{"formula": "UO3 (Pm-3m, δ, ReO3 type)", "source": "experimental", "unit cell": "a = 4.15 Å"}
{"formula": "MnCoSi0.99Al0.01 (TiNiSi type, 298 K)", "source": "experimental", "unit cell": "a = 5.879 Å, b = 3.693 Å, c = 6.865 Å"}
{"formula": "HV2O4 (orthorhombic)", "source": "experimental", "unit cell": "a = 4.8 Å, b = 9.63 Å, c = 2.93 Å"}
{"formula": "C60 (fcc fullerite, pristine, unpolymerized)", "source": "experimental", "unit cell": "a = 14.17 Å"}
{"formula": "Ag7FO8 (cubic)", "source": "experimental", "unit cell": "a = 9.833 Å"}
{"formula": "CaAl2O4 (monoclinic)", "source": "experimental", "unit cell": "a = 8.7 Å, b = 8.09 Å, c = 15.21 Å"}
{"formula": "Ga (orthorhombic, 298 K)", "source": "experimental", "unit cell": "a = 4.52 Å, b = 7.66 Å, c = 4.53 Å"}
{"formula": "Sr(Co0.5W0.5)O3 (tetragonal perovskite)", "source": "experimental", "unit cell": "a = 7.89 Å, c = 7.98 Å"}
{"formula": "Be (hexagonal, two atoms per cell, X-ray value from 1930s, angstrom probably kX unit)", "source": "experimental", "unit cell": "c = 3.574 Å"}
{"formula": "CdIn2Te4 (I-4)", "source": "experimental", "unit cell": "a = 6.19 Å"}
{"formula": "TaS2 (P63mc, β, C27 type)", "source": "experimental", "unit cell": "a = 3.32 Å"}
{"formula": "PbAl3(PO4)2(OH)5(H2O) (R-3m, plumbogummite)", "source": "experimental", "unit cell": "a = 7.039 Å, c = 16.761 Å"}
{"formula": "BiMnO3 (powder, distorted perovskite, pseudotriclinic perovskite subcell, Z = 1, high-pressure synthesised, 300 K)", "source": "experimental", "unit cell": "b = 3.989 Å"}
{"formula": "CsInP2O7", "source": "experimental", "unit cell": "a = 7.739 Å, b = 10.322 Å, c = 8.586 Å"}
{"formula": "ErCl3 (monoclinic)", "source": "experimental", "unit cell": "a = 6.8 Å, b = 11.79 Å, c = 6.39 Å"}
{"formula": "Ni3Sb (TiCu3 type, orthorhombic)", "source": "experimental", "unit cell": "a = 5.34 Å"}
{"formula": "CaTl (cP2)", "source": "experimental", "unit cell": "a = 3.86 Å"}
{"formula": "EuB6 (Pm-3m, CaB6 type, varies with boron content)", "source": "experimental", "unit cell": "a = 4.178 Å"}
{"formula": "C0.3(BN)0.7 (powder, cubic, synthesised at 30 GPa and 2000-2500 K)", "source": "experimental", "unit cell": "a = 3.613 Å"}
{"formula": "RbLaNb2O7 (Dion-Jacobson)", "source": "experimental", "unit cell": "a = 5.501 Å, b = 22 Å, c = 5.489 Å"}
{"formula": "In0.21Co4Sb12 (filled skutterudite, 200 K)", "source": "experimental", "unit cell": "a = 9.051 Å"}
{"formula": "Nd3AlSi5ON10 (tetragonal)", "source": "experimental", "unit cell": "a = 10.078 Å, c = 4.863 Å"}
{"formula": "TiMo0.50 (Im-3m, β-Ti, 298 K)", "source": "experimental", "unit cell": "a = 3.212 Å"}
{"formula": "PbCr2S4 (hexagonal)", "source": "experimental", "unit cell": "c = 3.478 Å"}